Reported measurements

formula	density (measured) [g/cm³]
NaCl (300 K)	2.159
FeVO3F (P42/mnm, rutile, X-ray density)	4.65
Ce2(SeO4)3 (298 K)	4.456
Mo0.8B3 (hexagonal, theoretical density)	4.87
Pm (P63/mmc, dhcp)	7.22
InVO4 (crystalline phase)	4.61
P (amorphous)	2.16
AlPO4 (orthorhombic (pseudotetragonal), calculated from X-ray cell)	2.28
B4C (whisker)	2.51
Cu2FeSnS4 (I-42m, stannite, from X-ray cell)	4.47
Rb2TeCl6 (Fm-3m, K2PtCl6 type, under carbon tetrachloride, 298 K)	3.16
Ba3Te(Zn2Ge)Ge2O14 (trigonal, calculated from X-ray cell)	5.527
Ca3Al2(SiO4)3 (grossular)	3.597
VS4 (patronite)	2.82
KAlSi3O8 (monoclinic (moonstone))	2.55
Ca2B6O11(H2O)5 (P21/c, colemanite)	2.4
Ti3S4 (powder, monoclinic superstructure of NiAs type)	3.798
NaCl (rock salt, 298 K)	2.18
Mg (hexagonal)	1.779
CaMgAsO4OH (P212121, adelite)	3.73
BaGd2S4 (Pnma, CaFe2O4 type)	5.13
RhBiSe (pyrite-type derivative, ordered, 298 K)	10.47
RbH	2.6
Se (hexagonal)	4.82